Reported measurements

BN (hexagonal, bulk, approximate, in the basal plane, 298 K) | experimental | thermal conductivity 400 W/(m K)
Bi2Te3 (n-type, 373 K) | experimental | thermal conductivity 0.98 W/(m K)